When CsH3(SeO3)2 (phase I, O(3)-H(3), for O-H, 298 K) is measured, the bond length is 1 Å.
Researchers measured KCl (for K-Cl) and found that its bond length is 3.145 Å.
Researchers measured Zn0.84In0.24Cr1.78Se4 (Fd-3m, spinel, octahedral site, mixed Cr/In, for Cr-Se) and found that its bond length is 2.5322 Å.
When I (intramolecular distance in solid I2, for I-I) is measured, the bond length is 2.715 Å.